Measurements on Al2O3 (1 kg load) yield a Knoop hardness of 20 GPa.
Measurements on SiC (ceramic, 2000 g load, mixed 4H/6H, powder with 0.22 wt% O) yield a Knoop hardness of 21.38 GPa.
Measurements on C (Fd-3m, polycrystal, diamond, binder-free nano-polycrystalline, highest value reached) yield a Knoop hardness of 140 GPa.
By experiment, one obtains for TiB2 (ceramic, hot pressed) a Knoop hardness of 26.5 GPa.
Measurements on Al6Si2O13 (ceramic, mullite, as received, load 2.94 N) yield a Knoop hardness of 11.6 GPa.
Measurements on CaF2 (Fm-3m, (001) face, fluorite, along [100], 298 K) yield a Knoop hardness of 1.78 GPa.
Measurements on SiO2 (amorphous, 100 g load) yield a Knoop hardness of 5.219 GPa.
Measurements on Ca5(PO4)3F (apatite) yield a Knoop hardness of 4.3 GPa.